Reported measurements

Experiment gives KOH(H2O)4 a melting point of -33.7 °C.
Experiments find that Al2O3 (rhombohedral) has a melting point of 2040 °C.
Experiments find that Ta2O5 (β) has a melting point of 1785 °C.
Experiment gives K2WCl7 a melting point of 386 °C.